Reported measurements

compound & method & vacancy migration energy [eV] \\
\hline
Si (doubly positive vacancy, V++) & experiment & 0.32 \\
Mo (Im-3m, bcc) & experiment & 1.4 \\
LiI (cation migration, for Li) & experiment & 0.38 \\
Si (diamond, double positive vacancy (charge +2)) & experiment & 0.32 \\
NaCl (sulphide-doped, quenched, for Cl) & experiment & 1.2 \\
Si (high temperature, proton irradiation, 1053 to 1145 K) & experiment & 1.8 \\
KCl (enthalpy at elevated temperatures, for K) & experiment & 0.67 \\
Si (doubly negative vacancy V2-, n-type) & experiment & 0.18 \\